Experimental results

| composition | unit cell, measured |
|---|---|
| Cu3PS4 (orthorhombic) | a = 7.29 Å, b = 6.33 Å, c = 6.04 Å |
| YB6 (Pm-3m, D2_1 (CaB6 type)) | a = 4.07 Å |